Reported measurements

When Li2TiO3 (β) is measured, the monoclinic angle β is 100.21 °. Researchers measured NaGaBP2O7(OH)3 (monoclinic) and found that its monoclinic angle β is 116.64 °. Researchers measured Ag2CO3 (monoclinic) and found that its monoclinic angle β is 91.96 °. When Pb3(PO4)2 (monoclinic, 298 K) is measured, the monoclinic angle β is 102.37 °. Researchers measured KAl2(Si3AlO10)(OH)2 (muscovite, 973 K) and found that its monoclinic angle β is 95.74 °. Researchers measured Na2(NH4)4P6O18(H2O)2 and found that its monoclinic angle β is 101.87 °. Researchers measured Mg2NiH4 (monoclinic) and found that its monoclinic angle β is 93.2 °. When K0.53Mn2.37Fe1.24(PO4)3 (alluaudite type) is measured, the monoclinic angle β is 114.87 °. When Li2SnS3 (monoclinic) is measured, the monoclinic angle β is 99.867 °. When DyBr3(H2O)6 (monoclinic) is measured, the monoclinic angle β is 93.3 °. When K0.25V2O5 is measured, the monoclinic angle β is 109 °. When AgPb3MnSb5S12 (uchucchacuaite, monoclinic, first sample) is measured, the monoclinic angle β is 90.059 °.